Values from experiment

In the laboratory, Au0.525Cd0.475 (for Au, 623 to 873 K) shows an activation energy of diffusion of 117.6 kJ/mol.
In the laboratory, UO2 (volume diffusion, low implantation dose, for Cs) shows an activation energy of diffusion of 418 kJ/mol.